Laboratory data

As measured, (NH4)2SO4 (at 431 nm, least principal value, 298 K) is found to have a refractive index of 1.5318.
As measured, Pd (film, at 550 nm, indicative, varies with preparation) is found to have a refractive index of 1.641.
Zn2AsO4OH (P-1, at 589 nm, paradamite, greatest principal value) was studied experimentally, and its refractive index equals 1.78.
As measured, LiF (at 486.1 nm) is found to have a refractive index of 1.3948.